According to lab measurements, SrTl (Pm-3m, B2) has a unit cell of a = 4.04 Å.
According to lab measurements, Pb14.6Sb14.4O0.2S36 (chovanite, monoclinic) has a unit cell of c = 34.22 Å.
According to lab measurements, GeTe (Fm-3m, β, rock-salt, high-temperature phase, stable above 630-700 K) has a unit cell of a = 6.01 Å.
In the laboratory, U (beta, 993 K) shows a unit cell of a = 10.76 Å, c = 5.66 Å.
In the laboratory, Mo2C (orthorhombic) shows a unit cell of a = 4.74 Å, b = 6.04 Å, c = 5.21 Å.
According to lab measurements, Ag2In2SiS6 (monoclinic) has a unit cell of b = 7.17 Å.
According to lab measurements, NiSb2 (marcasite, 298 K) has a unit cell of b = 6.32 Å.
In the laboratory, Zr2PbC (MAX phase) shows a unit cell of a = 3.38 Å, c = 14.66 Å.